According to lab measurements, LiNO3 (rhombohedral) has a density of 2.33 g/cm³.

In the laboratory, Gd(NO3)3(H2O)6 (triclinic, 298 K) shows a density of 2.33 g/cm³.

In the laboratory, CuInS2 (I-42d, roquesite, calculated from X-ray cell) shows a density of 4.8 g/cm³.

According to lab measurements, AgYbSe2 (orthorhombic, AgErSe2 type) has a density of 7.64 g/cm³.

In the laboratory, Dy(OH)3 shows a density of 5.86 g/cm³.

In the laboratory, PbS (galena) shows a density of 7.57 g/cm³.

In the laboratory, FeCl2 (R-3m, CdCl2 type, artificial material) shows a density of 3.16 g/cm³.

According to lab measurements, Al2(PO4)(VO4)(H2O)8 (schoderite, monoclinic) has a density of 1.88 g/cm³.

According to lab measurements, BaCO3 (Pnma, witherite) has a density of 4.29 g/cm³.

In the laboratory, Al3(PO4)2(OH)3(H2O)5 (wavellite) shows a density of 2.3 g/cm³.

According to lab measurements, Ca70Mg30 (amorphous, metallic glass) has a density of 1.45 g/cm³.

In the laboratory, CaSi shows a density of 2.386 g/cm³.

According to lab measurements, CaAl2Si4O12(H2O)4 (Cm, laumontite, from X-ray cell) has a density of 2.315 g/cm³.

In the laboratory, RbTlF4 (Pca21) shows a density of 5.77 g/cm³.

In the laboratory, Sn (grey tin (alpha), cubic) shows a density of 5.77 g/cm³.

According to lab measurements, Al2O3 (ceramic, commercial armor ceramic) has a density of 3.96 g/cm³.

In the laboratory, Ca10(PO4)6FCl (288 to 298 K) shows a density of 3.14 g/cm³.

According to lab measurements, Fe3Si (Fm-3m, D0_3) has a density of 7.182 g/cm³.

According to lab measurements, H2(UO2)2(AsO4)2(H2O)8 (troegerite) has a density of 3.55 g/cm³.

According to lab measurements, NaAlSiO4 (carnegieite, X-ray density) has a density of 2.513 g/cm³.

In the laboratory, V3B2 (tetragonal) shows a density of 5.44 g/cm³.

In the laboratory, Co3(AsO4)2(H2O)8 (C2/m, erythrite, specific gravity, natural mineral) shows a density of 3.06 g/cm³.

According to lab measurements, InCl (red form) has a density of 4.18 g/cm³.

According to lab measurements, HgS (cinnabar, approximate specific gravity of mineral) has a density of 8.1 g/cm³.